Reported measurements

As measured, CsGaGeS4 (monoclinic, from X-ray cell) is found to have a density of 3.324 g/cm³.
As measured, CaB2O4 (Pccn, calciborite, X-ray density) is found to have a density of 2.87 g/cm³.
As measured, BaSO4 (barytes, 293 K) is found to have a density of 4.5 g/cm³.
As measured, TiBe2 is found to have a density of 3.23 g/cm³.
Hg2P2Se6 (monoclinic, calculated from X-ray cell) was studied experimentally, and its density equals 6.15 g/cm³.
As measured, Ni76P24 (amorphous) is found to have a density of 7.79 g/cm³.
As measured, PtSb2 (Pa-3, 300 K) is found to have a density of 10.964 g/cm³.
As measured, Ni9BiTeS8 (P4/mmm, tellurohauchecornite, calculated from X-ray cell) is found to have a density of 6.5 g/cm³.
Ca3Al2Si3O12 (grossularite garnet) was studied experimentally, and its density equals 3.61 g/cm³.
As measured, Ni (polycrystal, semi-hard, annealed at 600 C in H2, purity above 98%) is found to have a density of 8.9 g/cm³.
Co2S3 (Fd-3m) was studied experimentally, and its density equals 4.897 g/cm³.
As measured, (K2CO3)2(H2O)3 is found to have a density of 2.13 g/cm³.
Na0.16Ca0.84Al1.84Si2.16O8 (bytownite (plagioclase), natural mineral, minor K and Fe) was studied experimentally, and its density equals 2.73 g/cm³.
As measured, Mo0.72Re0.28 (Im-3m, bcc, nominal Mo-43Re by weight) is found to have a density of 13.4 g/cm³.
Mn2AsO4(OH) (eveite, specific gravity of mineral) was studied experimentally, and its density equals 3.76 g/cm³.
As measured, NH4MgPO4(H2O)6 (struvite) is found to have a density of 1.72 g/cm³.
Pb5(SeO4)2(TeO4)(CO3) (orthorhombic, calculated from X-ray cell, 100 K) was studied experimentally, and its density equals 7.276 g/cm³.
La0.8Ca0.2Cr0.87Co0.1Mn0.03O3 (powder, orthorhombic perovskite, X-ray density) was studied experimentally, and its density equals 6.21 g/cm³.
As measured, PbO2 (tetragonal) is found to have a density of 9.38 g/cm³.
LaSr(CO3)2(OH)(H2O) (Pnma, ancylite-(La), natural mineral, part Ce for La) was studied experimentally, and its density equals 3.88 g/cm³.
Na2SO4(H2O)10 (mirabilite, specific gravity of mineral) was studied experimentally, and its density equals 1.5 g/cm³.
Cu2Cl(OH)3 (atacamite, specific gravity) was studied experimentally, and its density equals 3.76 g/cm³.
As measured, ZnS (F-43m, zincblende, natural mineral, specific gravity) is found to have a density of 3.96 g/cm³.
As measured, NbS2 (R3m) is found to have a density of 4.54 g/cm³.
As measured, CaSO4 (anhydrite, printed as specific gravity) is found to have a density of 2.9 g/cm³.
As measured, Ca3Al2Si3O12 (grossular, natural, 298 K) is found to have a density of 3.617 g/cm³.
As measured, NaAlCO3(OH)2 (dawsonite) is found to have a density of 2.4 g/cm³.
As measured, Fe3C (Pnma, powder, cementite, 300 K) is found to have a density of 7.67 g/cm³.
As measured, Pb2CO3Cl2 (phosgenite, printed as specific gravity) is found to have a density of 6.1 g/cm³.
Tc (hex) was studied experimentally, and its density equals 11.5 g/cm³.
As measured, FePO4(H2O)2 (orthorhombic, 298 K) is found to have a density of 2.87 g/cm³.
K (specific gravity relative to water, 293 K) was studied experimentally, and its density equals 0.86 g/cm³.